Measured properties

| composition | shear modulus [GPa], experimental |
|---|---|
| AgBr (treated as isotropic solid) | 8.7 |
| Cr3Si | 137 |
| MgSO4(H2O)7 | 9.06 |
| CdI2 (P-3m1, CdI2 type, Hill average of single-crystal elastic constants, 298 K) | 8.51 |
| Fe0.651Ni0.349 (polycrystal, 298 K) | 57.2 |
| NaCl | 14.7 |
| Al (polycrystal, listed as C44 of isotropic polycrystal) | 25 |
| Be3Al2Si6O18 (P6/mcc, beryl, sample of density 2.724 g/cm3, Hill average from single-crystal elastic constants, 298 K) | 78.76 |
| Ni (commercially pure nickel (Ni 200), 299 K) | 79.6 |
| Fe3O4 (Fd-3m, magnetite, inverse spinel, Voigt-Reuss-Hill average from single-crystal constants) | 60.3 |
| Eu (Im-3m, bcc, 300 K) | 7.9 |
| Mg0.75Fe0.36Al1.90O4 (Fd-3m, pleonaste, spinel, 298 K) | 97 |
| Cu0.581Ni0.419 (polycrystal, constantan, drawn, 291 K) | 61.1 |
| Y (average of experimental values, 298 K) | 26.18 |
| SrO (Hill average of single-crystal elastic constants, 160 K) | 62.6 |
| LiF (single-crystal shear modulus) | 53 |
| SiO2 (amorphous, fused silica) | 31.4 |
| B4C (rhombohedral, 298 K) | 186.5 |
| NaF (Fm-3m) | 30.7 |
| Ni (120 K) | 91.8 |
| SiO2 (C2/c, coesite, Hill average from single-crystal constants, 298 K) | 61.6 |
| GdAlO3 (perovskite, isotropic aggregate value) | 120 |
| BaTiO3 (polycrystal, tetragonal, polycrystal average from single-crystal data, 293 K) | 67 |
| Pd77.5Cu6Si16.5 (amorphous, 298 K) | 31.3 |
| Na (Im-3m, bcc, 298 K) | 2.53 |
| SiO2 (quartz, AT-cut plate, thickness shear, approximate) | 29 |
| Nd3Ga5O12 (Ia-3d, garnet, Hill average of single-crystal elastic constants, 293 K) | 83.54 |
| SiO2 (alpha cristobalite) | 37.1 |
| Zn (polycrystal, 293 K) | 41.93 |
| Au (624 K) | 21.08 |
| Al (polycrystal, value given for Al and Al alloys, 298 K) | 27.6 |
| RbCl (polycrystal, cubic, polycrystalline average calculated from single-crystal elastic data, 293 K) | 7.5 |